## RhO2
Experimental results
density: 7.2 g/cm³

## UO2(TeO3) (Pca21, schmitterite)
Experimental results
density: 6.91 g/cm³

## Pd5As (monoclinic, calculated from X-ray cell)
Experimental results
density: 11.37 g/cm³

## HgS (metacinnabar, specific gravity of natural mineral)
Experimental results
density: 7.65 g/cm³

## PbI2 (given as specific gravity)
Experimental results
density: 6.16 g/cm³

## Cu5HoS4 (hexagonal)
Experimental results
density: 5.5 g/cm³

## Al (298 K)
Experimental results
density: 2.697 g/cm³

## WSi2
Experimental results
density: 9.857 g/cm³

## Pr2W2O9 (P21/c)
Experimental results
density: 7.81 g/cm³

## IrSb2 (P21/c, arsenopyrite, 298 K)
Experimental results
density: 11.17 g/cm³

## Pd
Experimental results
density: 11.96 g/cm³

## Ba(Tm0.5Ta0.5)O3 (perovskite-type)
Experimental results
density: 8.055 g/cm³

## Tb3Fe5O12 (Ia-3d, garnet)
Experimental results
density: 6.533 g/cm³

## PtAs2 (sperrylite, 298 K)
Experimental results
density: 10.58 g/cm³

## CdSO4(H2O) (293 K)
Experimental results
density: 3.79 g/cm³

## ZrO2 (ceramic, cubic, sintered)
Experimental results
density: 6.27 g/cm³